Values from experiment

compound	bulk modulus (measured) [GPa]
Na0.62WO3 (P4/mbm, tetragonal perovskite, C4/mmb, low-pressure phase)	119
SrTiO3	176
RbCl (polycrystal, cubic, 293 K)	16
Sr (isothermal)	12
MgO (0 K)	165
Fe0.98O (Fm-3m, NaCl structure (B1), isothermal, hydrostatic in neon, pressure derivative fixed at 4, 298 K)	144
RbI (6-coordinate)	11
UO2 (Fm-3m, ceramic, fluorite, corrected to full density, 300 K)	204
NaCl (Fm-3m, rock salt, adiabatic, 300 K)	25
S	9.5
Be (hexagonal, Reuss value from single-crystal elastic constants, 100 K)	115
Pb (fcc)	47
NaBH4	15
MnO (polycrystal, cubic, isotropic average from single-crystal data, 293 K)	154
GeO2 (P42/mnm, rutile)	258
P (white, 298 K)	4.9
Pu (I4/mmm, δ' (bct), 750 K)	27
TiO2 (polycrystal, tetragonal, isotropic average from single-crystal data, 293 K)	206
MgH2 (AuSn2 type)	50
C (polycrystal, cubic, isotropic average from single-crystal data, 293 K)	416
Zr	89
Al (cubic, 298 K)	76
Mg0.88Fe0.12SiO3 (powder, perovskite, isothermal)	266
Na8Cl2Al6Si6O24 (sodalite)	49